Measured properties

Researchers measured V2C (hexagonal) and found that its Knoop hardness is 2100 kgf/mm².
Researchers measured Y3Al5O12 (Ia-3d, garnet) and found that its Knoop hardness is 1380 kgf/mm².
When Al2O3 (R-3c, corundum, at 90 degrees to c axis, in the basal plane) is measured, the Knoop hardness is 1800 kgf/mm².
Researchers measured B4C and found that its Knoop hardness is 4000 kgf/mm².
When SiC (P63mc, (1120) face, 6H, 100 g load, indenter parallel to c-axis) is measured, the Knoop hardness is 2391 kgf/mm².
Researchers measured B4C (ceramic) and found that its Knoop hardness is 2790 kgf/mm².
When KCl (200 g load, along [110]) is measured, the Knoop hardness is 7.2 kgf/mm².
Researchers measured MnS ((011) face, α, along = long axis of indent, along [0-11], 293 K) and found that its Knoop hardness is 142 kgf/mm².
When Si3N4 (hexagonal) is measured, the Knoop hardness is 3400 kgf/mm².
Researchers measured B4C (100 g load, molded, random orientation) and found that its Knoop hardness is 2760 kgf/mm².
Researchers measured MnS (Fm-3m, (110) face, rocksalt, along [1-11]) and found that its Knoop hardness is 194 kgf/mm².
When Fe3C (cementite, micro-constituent in alloy cast iron) is measured, the Knoop hardness is 1025 kgf/mm².
Researchers measured C (diamond, type IIa or Ia, printed type a) and found that its Knoop hardness is 9000 kgf/mm².
When Cr (Im-3m, (110) face, bcc, along [1-10]) is measured, the Knoop hardness is 115 kgf/mm².
Researchers measured GaP (F-43m, sphalerite, 25 g load) and found that its Knoop hardness is 945 kgf/mm².
Researchers measured SiC (F-43m, beta (3C), 100 g load, polished, perpendicular to (111), 293 K) and found that its Knoop hardness is 2815 kgf/mm².
When Y2O3 (ceramic, cubic, 25 g load, within grains, density 4.99 g/cm3) is measured, the Knoop hardness is 490 kgf/mm².
Researchers measured TiB2 (ceramic, HK0.1, density above 95%, 1273 K) and found that its Knoop hardness is 700 kgf/mm².
When InSb (zincblende, 300 K) is measured, the Knoop hardness is 223 kgf/mm².
When SiO2 (amorphous, vitreous silica, 0.1 kgf load) is measured, the Knoop hardness is 490 kgf/mm².
When NaCl (200 g load, along <110>) is measured, the Knoop hardness is 15.2 kgf/mm².
When WC (ceramic) is measured, the Knoop hardness is 2100 kgf/mm².
Researchers measured BeO and found that its Knoop hardness is 1500 kgf/mm².
Researchers measured ZrN (100 g load, approximate value) and found that its Knoop hardness is 1500 kgf/mm².
When CaF2 (500 g load, along [110]) is measured, the Knoop hardness is 158.3 kgf/mm².
When As2Se3 (amorphous) is measured, the Knoop hardness is 120 kgf/mm².
Researchers measured HfN (approximate) and found that its Knoop hardness is 2400 kgf/mm².
Researchers measured CaF2 (fluorite, typical value) and found that its Knoop hardness is 175 kgf/mm².
When AlN (ceramic, sintered) is measured, the Knoop hardness is 1170 kgf/mm².
When ZnS (polycrystal, hot-pressed) is measured, the Knoop hardness is 355 kgf/mm².
Researchers measured BaB6 (120 g load) and found that its Knoop hardness is 2900 kgf/mm².
Researchers measured C (Fd-3m, polycrystal, diamond, sintered) and found that its Knoop hardness is 5000 kgf/mm².